Values from experiment

PbTiO3 (cubic perovskite) by measurement -> unit cell a = 3.96 Å
Li0.96Ti0.01FePO4 (powder, olivine) by measurement -> unit cell a = 10.32 Å, b = 6.001 Å, c = 4.695 Å
SrO (Fm-3m, rock-salt (B1)) by measurement -> unit cell a = 5.156 Å
La4Si2O7N2 by measurement -> unit cell a = 8.03 Å, b = 10.99 Å, c = 11.05 Å
FePt (ordered FePt, small tetragonal cell) by measurement -> unit cell a = 2.719 Å, c = 3.722 Å
LiVO2 (R-3m, hexagonal) by measurement -> unit cell a = 2.841 Å, c = 14.75 Å
Sb2O4 (cervantite) by measurement -> unit cell a = 5.424 Å, b = 11.76 Å, c = 4.804 Å
Li2VSe2 (1T, 300 K) by measurement -> unit cell a = 4.02 Å, c = 6.44 Å
TiB2 (hexagonal) by measurement -> unit cell a = 3.03 Å, c = 3.229 Å
FePO4(H2O)2 (strengite) by measurement -> unit cell a = 9.85 Å, b = 10.07 Å, c = 8.67 Å
Ba(Ni0.5Re0.5)O3 (perovskite, (NH4)3FeF6 type) by measurement -> unit cell a = 8.04 Å
InI3 (yellow, monoclinic) by measurement -> unit cell a = 9.837 Å, b = 6.102 Å, c = 12.195 Å
(NH4)2NaVF6 (Fm-3m, cubic elpasolite) by measurement -> unit cell a = 8.485 Å
La (polycrystal, double c.p.h., 293 K) by measurement -> unit cell a = 3.771 Å, c = 12.13 Å
Ca5(SiO4)2(SO4) (sulphate-spurrite) by measurement -> unit cell a = 10.18 Å, b = 15.41 Å, c = 6.85 Å
V5Si3 (P63/mcm, Mn5Si3 type) by measurement -> unit cell a = 7.121 Å, c = 4.832 Å
Li8CeO6 (R-3, Li8SnO6 type) by measurement -> unit cell a = 5.643 Å, c = 16.027 Å
Ca4Mn6Si4O16(OH)8(H2O)18 (kittatinnyite) by measurement -> unit cell a = 6.498 Å, c = 22.78 Å
HgI2 (tetragonal) by measurement -> unit cell a = 4.37 Å
AuBr3 (monoclinic) by measurement -> unit cell a = 6.831 Å, b = 20.41 Å, c = 8.105 Å
Cd0.557Mn0.443S (P63mc, wurtzite, phase-boundary composition at 600 C, along c) by measurement -> unit cell c = 6.606 Å
(NH4)(UO2)(PO4)(H2O)3 (P4/ncc, uramphite) by measurement -> unit cell a = 7.022 Å, c = 18.091 Å
NaCa2Al5Si5O20(H2O)6 (thomsonite) by measurement -> unit cell a = 13.07 Å, b = 13.08 Å, c = 13.18 Å
UO2.96 (orthohexagonal axes) by measurement -> unit cell a = 6.9 Å, b = 3.91 Å, c = 4.15 Å
Ni(ClO4)2(H2O)6 (H4_11 type) by measurement -> unit cell a = 15.49 Å, c = 5.18 Å
Li1.25Cr0.25Mn1.5O4 (spinel) by measurement -> unit cell a = 8.19 Å
Fe3B7O12.65S0.85 (F-43c, powder, cubic boracite type) by measurement -> unit cell a = 12.146 Å
Li3N (P6/mmm, hexagonal (C32)) by measurement -> unit cell a = 3.66 Å, c = 3.88 Å
MgO (cubic) by measurement -> unit cell a = 4.22 Å
Ca3Si6O15(H2O)6 (nekoite, triclinic cell) by measurement -> unit cell a = 9.86 Å, b = 7.32 Å, c = 7.6 Å
Cu2Fe(CN)6 (perovskite) by measurement -> unit cell a = 10 Å
Gd6Co7Ga21 (Ho6Co7Ga21 type) by measurement -> unit cell a = 16.793 Å, c = 4.163 Å